Reported measurements

In the laboratory, Cu2FeGeS4 (high briartite) shows a melting point of 990 °C.
According to lab measurements, Kr (solid) has a melting point of -157 °C.
In the laboratory, Zn (99.99% pure) shows a melting point of 419 °C.
According to lab measurements, GeAsSe (incongruent) has a melting point of 617 °C.
In the laboratory, Li10SnP2S12 (approximate) shows a melting point of 700 °C.
In the laboratory, N2H4(HN3) (solid) shows a melting point of 75 °C.
In the laboratory, Na2GeS3 (congruent) shows a melting point of 637 °C.
According to lab measurements, YbI2 (CdI2 type) has a melting point of 772 °C.
According to lab measurements, Rb2BaBr4 has a melting point of 628 °C.
In the laboratory, ClO2 (solid) shows a melting point of -60 °C.
According to lab measurements, Rb3ZrF7 has a melting point of 880 °C.
According to lab measurements, Sb has a melting point of 632 °C.
According to lab measurements, GaAs (F-43m, zincblende) has a melting point of 1240 °C.
In the laboratory, Ta2C shows a melting point of 3300 °C.
According to lab measurements, Co(ClO4)2(H2O)6 has a melting point of 170 °C.
According to lab measurements, Mn2TiO4 has a melting point of 1460 °C.
In the laboratory, LaI3 shows a melting point of 761 °C.
According to lab measurements, VO2 has a melting point of 1550 °C.
According to lab measurements, Cu2ZnSnS4 (kesterite) has a melting point of 990 °C.
In the laboratory, Gd3BO6 (incongruent, nominal composition) shows a melting point of 1590 °C.
According to lab measurements, PbCl2 has a melting point of 485 °C.
In the laboratory, Bi shows a melting point of 268 °C.
In the laboratory, Lu2O3 (freezing point) shows a melting point of 2430 °C.
In the laboratory, MgO (Fm-3m, periclase) shows a melting point of 2850 °C.